Values from experiment

PbZr0.52Ti0.48O3 (bulk, epsilon33, at 1 kHz, along c) | experimental | static permittivity 730
Mg2Al4Si5O18 (ceramic, cordierite, typical sintered body) | experimental | static permittivity 5
Zn0.3Co0.7TiO3 (R-3, ceramic, ilmenite, microwave, approximate, sintered at 1150 C for 4 h) | experimental | static permittivity 23
K0.5Na0.5NbO3 (film, perovskite, at 1 kHz, aerosol-deposited, postannealed at 700 C, slight (h00) texture) | experimental | static permittivity 545